Q: What bulk modulus has been measured for V3Ge?
A: 168 GPa.

Task: give the experimental result for Mg3Si4O10(OH)2 (talc, isothermal, Birch-Murnaghan fit).
Answer: bulk modulus 35.5 GPa